Reported measurements

[measured] Na4Al3Si3O12Cl (sodalite): density = 2.24 g/cm³
[measured] K3(H3O)3Th(NO3)10(H2O): density = 2.274 g/cm³
[measured] Mn (cubic, 293 K): density = 7.4 g/cm³
[measured] FeCO3 (R-3c, calcite type (siderite), 299 K): density = 3.9436 g/cm³
[measured] La2O2S (P-3m1, hexagonal): density = 5.73 g/cm³
[measured] CoIn2S4 (Fd-3m, spinel, 298 K): density = 4.62 g/cm³
[measured] Ti (α, iodide titanium, mean of several determinations, 298 K): density = 4.507 g/cm³
[measured] Bi2Te3 (R-3m, tellurobismuthite): density = 7.74 g/cm³
[measured] LuF3: density = 8.3 g/cm³
[measured] Si3N4 (whisker): density = 3.1 g/cm³
[measured] Be(NO3)2(H2O)3: density = 1.577 g/cm³
[measured] Cu2HgSiS4 (orthorhombic): density = 5.2271 g/cm³
[measured] Ag2.58Al21.81O34 (β-Al2O3): density = 3.842 g/cm³
[measured] Ca2Fe2Si5O14(OH) (babingtonite, from specific gravity): density = 3.4 g/cm³
[measured] Pb5(VO4)3Cl (vanadinite, specific gravity): density = 6.88 g/cm³
[measured] Na2Sn(OH)6 (hexagonal): density = 3 g/cm³
[measured] Tm2S3 (P21/m, Ho2S3 type): density = 6.27 g/cm³
[measured] CaUO3 (perovskite type): density = 7.57 g/cm³
[measured] Hg4Cl2O3 (hexagonal): density = 7.93 g/cm³
[measured] Bi12GeO20 (I23, theoretical density from the unit cell): density = 9.222 g/cm³
[measured] Ni(CN)2(KCN)2(H2O) (monoclinic, 284 K): density = 1.875 g/cm³
[measured] Al6Si2O13 (Pbam, mullite): density = 3.22 g/cm³
[measured] Sr3Al2As4 (monoclinic, from X-ray cell, 200 K): density = 4.259 g/cm³
[measured] PbCO3 (Pnma, cerussite, 299 K): density = 6.582 g/cm³
[measured] Al2Si2O5(OH)4 (Cc, nacrite): density = 2.63 g/cm³
[measured] Mg (P63/mmc, hcp, 923 K): density = 1.65 g/cm³
[measured] SiC (α): density = 3.24 g/cm³
[measured] Cu (high purity): density = 8.93 g/cm³
[measured] SrSO4 (celestine, specific gravity, natural gem mineral): density = 3.98 g/cm³
[measured] SrC2 (tetragonal): density = 3.19 g/cm³
[measured] NdB6 (Pm-3m, D2_1): density = 4.948 g/cm³
[measured] MgFe2O4 (293 K): density = 4.48 g/cm³